Reported measurements

CrIn2S4 (Fd-3m, spinel) by measurement -> unit cell a = 10.59 Å
Rb2NaRhF6 (Fm-3m, powder, elpasolite) by measurement -> unit cell a = 8.49 Å
Li0.44Ga0.56 (Fd-3m, polycrystal, β, NaTl type) by measurement -> unit cell a = 6.17 Å
Sr (cubic) by measurement -> unit cell a = 6.09 Å
K0.4625Na0.4625Bi0.075Nb0.925Fe0.075O3 (ceramic, tetragonal perovskite, 298 K) by measurement -> unit cell a = 3.98 Å, c = 4 Å
Tc (hexagonal) by measurement -> unit cell a = 2.74 Å, c = 4.4 Å
Zr6Co16Ge7 (Fm-3m, Mg6Cu16Si7 type) by measurement -> unit cell a = 11.63 Å
Co2ScSn (298 K) by measurement -> unit cell a = 6.19 Å
In (I4/mmm, A6 (tetragonal)) by measurement -> unit cell a = 3.25 Å, c = 4.95 Å
Mo2B5 (Mo2B5 type (hR7)) by measurement -> unit cell a = 3.01 Å, c = 20.93 Å
KRe6Se5Cl9 (Pn-3) by measurement -> unit cell a = 13.03 Å
PbBi4Te4S3 (clogauite-36H) by measurement -> unit cell a = 4.28 Å, c = 70.4 Å